{"formula": "NiCl2 (R-3m)", "source": "measured", "unit cell": "c = 17.41 Å"}
{"formula": "FeSbO4 (P42/mnm, C4 (rutile) type)", "source": "measured", "unit cell": "a = 4.63 Å"}
{"formula": "Cu2CdSnSe4 (I-42m, stannite, 300 K)", "source": "measured", "unit cell": "a = 5.831 Å, c = 11.394 Å"}
{"formula": "Rb2Pt(CN)4(H2O)1.5 (monoclinic)", "source": "measured", "unit cell": "a = 12.67 Å, b = 12.78 Å, c = 13.57 Å"}
{"formula": "Cr(NH3)5(H2O)(SO4)Br (Fm-3m, K2PtCl6 type)", "source": "measured", "unit cell": "a = 10.54 Å"}
{"formula": "KCaAl3Si3O12(H2O)5 (willhendersonite, triclinic cell, natural mineral)", "source": "measured", "unit cell": "a = 9.23 Å, b = 9.21 Å, c = 9.52 Å"}
{"formula": "Na0.5Ca0.5Al1.5Si2.5O8 (labradorite)", "source": "measured", "unit cell": "a = 8.18 Å, b = 12.86 Å, c = 7.11 Å"}
{"formula": "Mo6Se8", "source": "measured", "unit cell": "a = 9.54 Å, c = 11.21 Å"}
{"formula": "TlBa2Ca4Cu5O13 (1245, tetragonal)", "source": "measured", "unit cell": "a = 3.8 Å, c = 22 Å"}
{"formula": "CaC2 (I4/mmm, C11 tetragonal)", "source": "measured", "unit cell": "a = 3.87 Å, c = 6.37 Å"}
{"formula": "GdSi2 (I41/amd, ThSi2 type, phase listed for 460 C)", "source": "measured", "unit cell": "a = 4.1 Å, c = 13.61 Å"}
{"formula": "LiInS2", "source": "measured", "unit cell": "a = 6.89 Å, b = 8.053 Å, c = 6.478 Å"}
{"formula": "Al70Ni15Co15 (decagonal quasicrystal, period along the tenfold axis)", "source": "measured", "unit cell": "c = 4.081 Å"}
{"formula": "Fe2.16Si0.84O4 (Fd-3m, spinel)", "source": "measured", "unit cell": "a = 8.254 Å"}
{"formula": "SiO2 (fibrous silica, SiS2 type)", "source": "measured", "unit cell": "a = 8.36 Å, b = 5.16 Å, c = 4.72 Å"}
{"formula": "Sc2S3 (powder, pseudo-cubic subcell)", "source": "measured", "unit cell": "a = 5.18 Å"}
{"formula": "K2AlMo3P8O28", "source": "measured", "unit cell": "a = 4.817 Å, b = 7.133 Å, c = 7.998 Å"}
{"formula": "La1.12Sr0.88CuO3.648 (powder, tetragonal oxygen-deficient K2NiF4 type)", "source": "measured", "unit cell": "a = 3.773 Å, c = 13.073 Å"}
{"formula": "Y5Si3", "source": "measured", "unit cell": "a = 8.42 Å"}
{"formula": "Si3N4 (α, 298 K)", "source": "measured", "unit cell": "a = 7.748 Å, c = 5.618 Å"}
{"formula": "BiTe (298 K)", "source": "measured", "unit cell": "a = 6.47 Å"}
{"formula": "Ge2Sb2Te5 (Fm-3m, rock-salt, metastable cubic)", "source": "measured", "unit cell": "a = 6.02 Å"}
{"formula": "IrSi3 (P63/mmc, D0_18)", "source": "measured", "unit cell": "a = 4.35 Å, c = 6.63 Å"}
{"formula": "Nb2O5 (H, 298 K)", "source": "measured", "unit cell": "a = 21.153 Å"}
{"formula": "C18GaCl3.4 (stage 2 graphite intercalation compound, c-axis identity period (layer repeat))", "source": "measured", "unit cell": "c = 12.83 Å"}
{"formula": "K2SnCl6 (Fm-3m, K2PtCl6 type)", "source": "measured", "unit cell": "a = 10.003 Å"}
{"formula": "Ge3As2Te6 (trigonal)", "source": "measured", "unit cell": "a = 4.102 Å, c = 61.59 Å"}
{"formula": "KFe(CrO4)2 (yavapaiite type)", "source": "measured", "unit cell": "a = 8.64 Å, b = 5.5 Å, c = 7.64 Å"}
{"formula": "PbTiO3 (tetragonal perovskite, 298 K)", "source": "measured", "unit cell": "a = 3.895 Å, c = 4.146 Å"}
{"formula": "LiLa9(SiO4)6O2 (P63/m, powder, apatite)", "source": "measured", "unit cell": "a = 9.681 Å, c = 7.16 Å"}
{"formula": "Al", "source": "measured", "unit cell": "a = 4.05 Å"}
{"formula": "BN (cubic)", "source": "measured", "unit cell": "a = 3.615 Å"}